[experimental] ErFe4B (for Er, 4.2 K): quadrupole splitting = 10.7 mm/s
[experimental] Tm (for Tm, 156 K): quadrupole splitting = 9 mm/s
[experimental] GaTe (for Te): quadrupole splitting = 6.5 mm/s
[experimental] SnTaS2 (for Sn, 78 K): quadrupole splitting = 1.09 mm/s
[experimental] CaLaBaCu2.85Fe0.15O7 (P4/mmm, doublet B, Fe at Cu(1) site, fivefold pyramidal oxygen coordination, for Fe, 298 K): quadrupole splitting = 1.18 mm/s
[experimental] Sn (beta, for Sn, 77 K): quadrupole splitting = 0.19 mm/s
[experimental] FeOOH (lepidocrocite, for Fe, 295 K): quadrupole splitting = 0.64 mm/s
[experimental] Bi1.6Fe0.1Ti2O6.4 (Fd-3m, pyrochlore, Fe3+ doublet 1, A site, 70% fraction, for Fe, 298 K): quadrupole splitting = 0.676 mm/s
[experimental] Fe1.25Cr1.75O4 (Fd-3m, spinel, tetrahedral Fe2+, for Fe, 298 K): quadrupole splitting = 0.244 mm/s
[experimental] GdCu6Al6 (I4/mmm, ThMn12 type, for Gd): quadrupole splitting = 0.21 mm/s
[experimental] FeCr2S4 (Fd-3m, thiospinel (daubréelite), high-spin tetrahedral Fe2+, magnetically ordered, for Fe, 77 K): quadrupole splitting = 0.17 mm/s
[experimental] Cu2FeSnS4 (stannite, for Fe, 80 K): quadrupole splitting = 3.2 mm/s
[experimental] MnTiO3 (II, dilute Fe probe, for Fe, 298 K): quadrupole splitting = 1.3 mm/s
[experimental] YBa2Cu3O7 (dilute Fe dopant, site B (Cu2 plane), oxygen content 7-δ, for Fe): quadrupole splitting = 0.41 mm/s
[experimental] TeBr4 (for Te, 80 K): quadrupole splitting = 3.8 mm/s
[experimental] Mg0.914Fe0.076Al1.999O4 (Fd-3m, spinel, Fe2+, smaller-splitting doublet; quenched from 1000 C, for Fe, 160 K): quadrupole splitting = 1.81 mm/s